Researchers measured Tl2Cl3 (specific gravity) and found that its density is 5.9 g/cm³.

When CeO2 (Fm-3m, fluorite, crystal density) is measured, the density is 7.2 g/cm³.

Researchers measured Pt2FeNi (P4/mmm, ferronickelplatinum) and found that its density is 15 g/cm³.

When HfB2 (hexagonal, theoretical density from lattice) is measured, the density is 11 g/cm³.

When MnO (Fm-3m, manganosite, 298 K) is measured, the density is 5.3 g/cm³.

When Cu(UO2)2(PO4)2(H2O)12 (I4/mmm, torbernite, water content may be 8-12 H2O) is measured, the density is 3.2 g/cm³.

Researchers measured ZrSiO4 (I41/amd, zircon) and found that its density is 4.7 g/cm³.

Researchers measured Fe3O4 (magnetite) and found that its density is 5.2 g/cm³.

Researchers measured RbH2PO4 (tetragonal, 293 K) and found that its density is 2.9 g/cm³.

Researchers measured Ti (β, high-temperature phase, first solid formed on freezing) and found that its density is 4.3 g/cm³.

Researchers measured Zr0.88Y0.24O2.12 (cubic) and found that its density is 5.9 g/cm³.

When InSbO4 (monoclinic) is measured, the density is 6.9 g/cm³.

When Fe2O3 (R-3c, hematite, 298 K) is measured, the density is 5.3 g/cm³.

Researchers measured Rb (at STP) and found that its density is 1.5 g/cm³.

When CaF2 (Fm-3m, fluorite, mineral, from specific gravity) is measured, the density is 3.1 g/cm³.

When Mg6Fe2(OH)16(CO3)(H2O)4 (sjoegrenite) is measured, the density is 2.1 g/cm³.